Al (annealed) by measurement -> resistivity 2.89 μΩ cm
Mo (350 K) by measurement -> resistivity 6.76 μΩ cm
Pt0.7609Ru0.2391 by measurement -> resistivity 46 μΩ cm
Ni (273 K) by measurement -> resistivity 6.3 μΩ cm
Al (ideal part, residual resistivity subtracted, corrected for thermal expansion, 300 K) by measurement -> resistivity 2.733 μΩ cm
TaC0.75 (γ) by measurement -> resistivity 110.8 μΩ cm
VSi2 (along c, 293 K) by measurement -> resistivity 34.13 μΩ cm
NbN (cubic) by measurement -> resistivity 78 μΩ cm
Zn (in the basal plane, 298 K) by measurement -> resistivity 5.83 μΩ cm
Cu0.854Zn0.146 (85 wt% Cu, 273 K) by measurement -> resistivity 4.37 μΩ cm
Al (film, 100 nm thick film, large residual part, 300 K) by measurement -> resistivity 5.5 μΩ cm
Mg (hexagonal, along c, 273 K) by measurement -> resistivity 3.5 μΩ cm
Rh (293 K) by measurement -> resistivity 5.1 μΩ cm
Ce (293 K) by measurement -> resistivity 77 μΩ cm
Ca (Fm-3m, fcc) by measurement -> resistivity 3.7 μΩ cm
Cu (given as conductivity, 273 K) by measurement -> resistivity 1.55 μΩ cm
C8K (stage 1, along c) by measurement -> resistivity 300 μΩ cm
Al (printed as electrical conductivity, 300 K) by measurement -> resistivity 2.51 μΩ cm
Ru (bulk) by measurement -> resistivity 7.1 μΩ cm
Ga (printed as electrical conductivity, 300 K) by measurement -> resistivity 15.2 μΩ cm
HfSi2 (film) by measurement -> resistivity 50 μΩ cm
Cu0.581Ni0.419 (constantan, 40 wt% Ni, 273 K) by measurement -> resistivity 49 μΩ cm
C (graphite, conductivity, natural graphite (Ticonderoga), along c, 300 K) by measurement -> resistivity 3030 μΩ cm
WO2 (P21/c, MoO2 type, monoclinic) by measurement -> resistivity 2900 μΩ cm